As measured, O2 (solid, determined at T near half the Debye temperature, calorimetric) is found to have a Debye temperature of 90 K.

Te0.068Se0.932 (amorphous, elastic) was studied experimentally, and its Debye temperature equals 102.6 K.

As measured, Zn (fitted to heat capacity curve, calorimetric) is found to have a Debye temperature of 235 K.

Al (Fm-3m, fcc, elastic) was studied experimentally, and its Debye temperature equals 438 K.

CsBr was studied experimentally, and its Debye temperature equals 151 K.

Ba8Ni2.6Si43.4 (clathrate type-I, calorimetric) was studied experimentally, and its Debye temperature equals 450 K.

As measured, Ti (from low-temperature heat capacity, calorimetric) is found to have a Debye temperature of 420 K.

SrCl2 (Fm-3m, fluorite, Hill average from single-crystal constants, elastic, 300 K) was studied experimentally, and its Debye temperature equals 238.4 K.